Experiments find that H5IO6 (from solid iodine and gaseous elements) has a formation enthalpy of -185.78 kcal/mol.

Experiments find that Pr2O3 (298 K) has a formation enthalpy of -445 kcal/mol.

Experiment gives Ta2O5 (298 K) a formation enthalpy of -489 kcal/mol.

Experiments find that CaAl2Si2O8(H2O)2 (lawsonite, 298 K) has a formation enthalpy of -1165.2 kcal/mol.

Experiments find that Ni3S2 (298 K) has a formation enthalpy of -48.5 kcal/mol.

Experiment gives AlI3 (298 K) a formation enthalpy of -75 kcal/mol.

Experiments find that NiTi2 (298 K) has a formation enthalpy of -20 kcal/mol.

Experiments find that Sr3N2 (298 K) has a formation enthalpy of -92 kcal/mol.

Experiments find that CaUO4 (298 K) has a formation enthalpy of -478.4 kcal/mol.

Experiment gives AgI (iodargyrite, 298 K) a formation enthalpy of -14.91 kcal/mol.

Experiments find that Mg(OH)2 (298 K) has a formation enthalpy of -218.7 kcal/mol.

Experiments find that TiO2 (amorphous, 298 K) has a formation enthalpy of -215.6 kcal/mol.